V (polycrystal, for U, 1373 to 1773 K) by measurement -> activation energy of diffusion 257.1 kJ/mol
Nb3Ge2 (polycrystal, interdiffusion, for Ge, 1243 to 1723 K) by measurement -> activation energy of diffusion 282 kJ/mol
CuFeS2 (chalcopyrite, natural mineral, Tintic, from two temperatures, for Ag) by measurement -> activation energy of diffusion 73 kJ/mol
Au (for Ag, 1004 to 1323 K) by measurement -> activation energy of diffusion 169.3 kJ/mol
Be (for Ag, in the basal plane, 929 to 1170 K) by measurement -> activation energy of diffusion 181 kJ/mol
Co (polycrystal, ferromagnetic region, for Co, 1045 to 1321 K) by measurement -> activation energy of diffusion 273.8 kJ/mol
Ni (for Fe, 1200 to 1800 K) by measurement -> activation energy of diffusion 255 kJ/mol
Y (P63/mmc, α, hcp (A3), for Y, along c, 1173 to 1573 K) by measurement -> activation energy of diffusion 252.5 kJ/mol
W (for Os, 2105 to 2928 K) by measurement -> activation energy of diffusion 538.4 kJ/mol
Au (for Hg, 877 to 1300 K) by measurement -> activation energy of diffusion 156.5 kJ/mol
Ti (polycrystal, β, for Fe, 1273 to 1473 K) by measurement -> activation energy of diffusion 131 kJ/mol
Ni (polycrystal, for W, 1373 to 1568 K) by measurement -> activation energy of diffusion 299.4 kJ/mol